Values from experiment

[lab-measured] SbI3 (trigonal): standard entropy = 213 J/(mol K)
[lab-measured] FeS (pyrrhotite, 298 K): standard entropy = 60 J/(mol K)
[lab-measured] Li (298 K): standard entropy = 28 J/(mol K)
[lab-measured] CsCl (Pm-3m, B2, 298 K): standard entropy = 100 J/(mol K)
[lab-measured] ThS2 (orthorhombic): standard entropy = 96 J/(mol K)
[lab-measured] Na (298.15 K): standard entropy = 51 J/(mol K)
[lab-measured] Be3Al2Si6O18 (beryl, 298.15 K): standard entropy = 347 J/(mol K)
[lab-measured] Zn(OH)2 (beta, 298 K): standard entropy = 81 J/(mol K)